Experimental results

Experiment gives Mn0.54Rh0.46 (for Mn) an effective paramagnetic moment of 3.37 μB.
Experiment gives CuCl2 (monoclinic, for Cu) an effective paramagnetic moment of 2.08 μB.
Experiment gives UAsSe (P4/nmm, PbFCl type, for U) an effective paramagnetic moment of 3.4 μB.
Experiments find that KMnCl3 (for Mn, 291 K) has an effective paramagnetic moment of 5.34 μB.